{"formula": "Nd4Si3S12 (rhombohedral)", "source": "lab-measured", "density [g/cm³]": 4.25}
{"formula": "CaCl2(MgCl2)2(H2O)12 (tachydrite)", "source": "lab-measured", "density [g/cm³]": 1.68}